{"formula": "C (graphite, 293 K)", "source": "experimental", "density [kg/m³]": 2300}
{"formula": "Zn (approximate value)", "source": "experimental", "density [kg/m³]": 7200}
{"formula": "YBa2Cu3O6.9 (ceramic, orthorhombic, theoretical density)", "source": "experimental", "density [kg/m³]": 6340}
{"formula": "Na4Al3Si9O24Cl (marialite (scapolite type))", "source": "experimental", "density [kg/m³]": 2550}